Experimental results

As measured, Cr (298.15 K) is found to have a heat capacity of 23 J/(mol K). SiO2 (quartz, 298 K) was studied experimentally, and its heat capacity equals 44 J/(mol K). KAlSi3O8 (orthoclase, mean over range, 288 to 372 K) was studied experimentally, and its heat capacity equals 218 J/(mol K). As measured, Ni (mean over range, 273 to 373 K) is found to have a heat capacity of 26 J/(mol K). Ni (fcc, 293 K) was studied experimentally, and its heat capacity equals 26 J/(mol K). As measured, WO3 (298 K) is found to have a heat capacity of 74 J/(mol K). Fe1.04Se (β, 298 K) was studied experimentally, and its heat capacity equals 57 J/(mol K). As measured, AgI (298 K) is found to have a heat capacity of 54 J/(mol K). SrTiO3 was studied experimentally, and its heat capacity equals 98 J/(mol K). As measured, CdCl2 (298 K) is found to have a heat capacity of 77 J/(mol K). As measured, Ag2SO4 (298 K) is found to have a heat capacity of 131 J/(mol K). U3Si (polycrystal, arc-melted, cast and annealed, 307 K) was studied experimentally, and its heat capacity equals 132 J/(mol K). Lu (298.15 K) was studied experimentally, and its heat capacity equals 27 J/(mol K). GeSe (298.15 K) was studied experimentally, and its heat capacity equals 50 J/(mol K). As measured, B2O3 (amorphous, glass, 298.15 K) is found to have a heat capacity of 60 J/(mol K). Zr (293 K) was studied experimentally, and its heat capacity equals 26 J/(mol K). As measured, BaSi2O5 (296.43 K) is found to have a heat capacity of 134 J/(mol K). As measured, Cu (fcc, 298 K) is found to have a heat capacity of 24 J/(mol K). Na2UO4 (298 K) was studied experimentally, and its heat capacity equals 147 J/(mol K). CuSO4(H2O)1 (mean over the temperature range, 273 to 293 K) was studied experimentally, and its heat capacity equals 131 J/(mol K). NaCl (Fm-3m, halite, 298 K) was studied experimentally, and its heat capacity equals 50 J/(mol K). Ba(ClO3)2(H2O) (mean over range, 289 to 320 K) was studied experimentally, and its heat capacity equals 211 J/(mol K). As measured, Ti (hexagonal, 298 K) is found to have a heat capacity of 25 J/(mol K). As measured, KBO2 (298.15 K) is found to have a heat capacity of 67 J/(mol K). W (bcc, 298 K) was studied experimentally, and its heat capacity equals 26 J/(mol K). As measured, Pt (average specific heat) is found to have a heat capacity of 25 J/(mol K). As measured, Dy (P63/mmc, hcp, 298 K) is found to have a heat capacity of 28 J/(mol K). As measured, V (at STP) is found to have a heat capacity of 25 J/(mol K). Al (99.99% purity, 293 K) was studied experimentally, and its heat capacity equals 24 J/(mol K). Al (mean over 0-100 C, 273 to 373 K) was studied experimentally, and its heat capacity equals 24 J/(mol K). As measured, Ca3V2O8 (298 K) is found to have a heat capacity of 257 J/(mol K). As measured, Ti (commercially pure, approximate) is found to have a heat capacity of 25 J/(mol K).